Experimental results

| composition | heat capacity [cal/(mol K)], measured |
|---|---|
| SrO (298 K) | 11 |
| Ti (298 K) | 6 |
| Mg3Si4O10(OH)2 (talc, 298 K) | 77 |
| Te (hexagonal) | 6.1 |
| PdTe (298 K) | 12 |
| SrCO3 (298 K) | 19 |
| SrCl2(H2O)2 (277 to 366 K) | 38 |
| AlCl3 (298 K) | 22 |
| ZnCl2 (298 K) | 17 |
| As (298.15 K) | 5.9 |
| Fe4N (α, 298 K) | 29 |
| EuCl3(H2O)6 (298 K) | 88 |
| AlCl3(H2O)6 (288 to 327 K) | 76 |
| Ni3Sn (298 K) | 24 |
| As2S3 (293 to 373 K) | 26 |
| CaSO4(H2O)0.5 (α, macro form, 298 K) | 29 |
| KHSO4 (292 to 324 K) | 30 |
| Gd (P63/mmc, hcp, 298 K) | 8.9 |
| Hg2SO4 | 31 |
| LiNbO3 (R3c, 300 K) | 23 |
| Ge (298 K) | 5.2 |
| TiO (α, 298 K) | 9.6 |
| CoSO4(H2O)7 (mean over range, 288 to 303 K) | 96 |
| Dy (hcp, 298 K) | 6.7 |
| Te (II, 298 K) | 6.2 |
| Ag (constant pressure, 293 K) | 6.1 |
| AgBr (average over range, 273 to 303 K) | 13 |
| La (α, 298 K) | 6.5 |
| TaFe2 (298 K) | 18 |
| Ag2CO3 (290.2 K) | 27 |
| Fe3C (α-cementite, 298 K) | 25 |
| Ir (298 K) | 6 |